compound & method & Vickers hardness [GPa] \\
\hline
NbC & experiment & 24.7 \\
B (100 g load) & experiment & 50 \\
TiB2 (ceramic, 293 K) & experiment & 30 \\
Al2O3 (ceramic, 99.997% pure, medium grain (5-20 µm)) & experiment & 17.1 \\